Laboratory data

## Al (physisorption, approximate, for N2)
Measured results
heat of adsorption: 42 kJ/mol

## Ru ((0001) face, desorption energy extrapolated to zero coverage, first-order kinetics, assumed prefactor 1e13 /s, for NH3)
Measured results
heat of adsorption: 87 kJ/mol

## SiO2 (second-law, tracer amounts, for HReO4)
Measured results
heat of adsorption: 69 kJ/mol

## Pt ((111) face, approximate value, for H2)
Measured results
heat of adsorption: 75 kJ/mol

## Mo (for O2)
Measured results
heat of adsorption: 722 kJ/mol

## Co (film, initial heat, for O2, 300 K)
Measured results
heat of adsorption: 420 kJ/mol

## Pd ((311) face, low coverage, for CO)
Measured results
heat of adsorption: 146 kJ/mol

## Fe (polycrystal, zero coverage limit, for H2, 298 K)
Measured results
heat of adsorption: 142 kJ/mol

## Pd (partial molar, zero coverage, for H2)
Measured results
heat of adsorption: 117 kJ/mol

## Ir ((110) face, fcc, initial or plateau value at low coverage, for H2)
Measured results
heat of adsorption: 77 kJ/mol

## Pd (polycrystal, low coverage, for CO, 298 K)
Measured results
heat of adsorption: 180 kJ/mol

## Fe (dissociative adsorption, for CO, 298 K)
Measured results
heat of adsorption: 167 kJ/mol